Experimental results

Measurements on Na2HAsO4(H2O)7 (at 589 nm, least principal value, 298 K) yield a refractive index of 1.5.
Measurements on Nd2O3 (film, at 550 nm, substrate 260 C) yield a refractive index of 2.
By experiment, one obtains for NaAlSi3O8 (at 589 nm, albite (cleavelandite), least principal value) a refractive index of 1.5.
Measurements on C (Fd-3m, at 589 nm, diamond, approximate) yield a refractive index of 2.4.
By experiment, one obtains for Al2O3 (sapphire, approximate value in transparency range) a refractive index of 1.8.
Measurements on SiO2 (at 434.047 nm, quartz, absolute index (relative to vacuum), in the basal plane, 1038 K) yield a refractive index of 1.5.
By experiment, one obtains for N4S4 (at 589 nm) a refractive index of 2.
Measurements on K2Mg(SO4)2(H2O)4 (C2/m, at 589 nm, leonite, least principal value) yield a refractive index of 1.5.
Measurements on Ca3SiO5 (P1, at 589 nm, triclinic, least principal value) yield a refractive index of 1.7.
Measurements on MnFe2(PO4)2(OH)2(H2O)8 (P21/c, at 589 nm, pseudolaueite, middle principal value) yield a refractive index of 1.6.
Measurements on K3Cu3AlO2(SO4)4 (at 589 nm, least principal value) yield a refractive index of 1.5.
Measurements on NaCa2Mg5Si7BO22F2 (at 589 nm, fluor-boron-edenite, monoclinic amphibole, middle principal value) yield a refractive index of 1.6.
By experiment, one obtains for Ca3Al2(SiO4)3 (polycrystal, at 589 nm, grossular) a refractive index of 1.7.
Measurements on NH4H2PO4 (at 213.856 nm, along c) yield a refractive index of 1.6.
Measurements on Li2SiO3 (at 589 nm, greatest principal value) yield a refractive index of 1.6.
By experiment, one obtains for ZnF2 (at 589 nm, greatest principal value) a refractive index of 1.5.
Measurements on Ge (at 10000 nm) yield a refractive index of 4.
By experiment, one obtains for AgCl (at 486 nm, chlorargyrite) a refractive index of 2.1.
Measurements on SiO (amorphous, at 10600 nm, 298 K) yield a refractive index of 2.9.
By experiment, one obtains for HfO2 (film, at 225 nm, plasma ALD film with excess oxygen) a refractive index of 2.3.
By experiment, one obtains for (NH4)3InBr6 a refractive index of 1.8.
By experiment, one obtains for BeAlSiO4(OH) (at 589 nm, euclase, birefringent, single value) a refractive index of 1.7.
By experiment, one obtains for KFeSi3O8 (P-1, at 589 nm, Fe-microcline, synthetic, greatest principal value) a refractive index of 1.6.
By experiment, one obtains for CaCoAsO4OH (at 589 nm, least principal value) a refractive index of 1.8.
Measurements on Co (at 632.8 nm) yield a refractive index of 2.2.
By experiment, one obtains for UF3Cl (at 589 nm, monoclinic, least principal value) a refractive index of 1.7.
By experiment, one obtains for ZrSiO4 (at 589 nm, zircon, high to medium property gem zircon, least principal value) a refractive index of 1.9.
Measurements on CuTeO3(H2O)2 (P212121, at 589 nm, teineite, middle principal value) yield a refractive index of 1.8.
Measurements on SiO2 (amorphous, at 10000 nm, vitreous silica) yield a refractive index of 2.5.
Measurements on BiFeO3 (film, at 635 nm) yield a refractive index of 2.6.
By experiment, one obtains for Al(UO2)2(VO4)2(OH)(H2O)11 (at 589 nm, vanuralite, least principal value) a refractive index of 1.6.
By experiment, one obtains for CaAl4Si2O10(OH)2 (at 589 nm, margarite, least principal value) a refractive index of 1.6.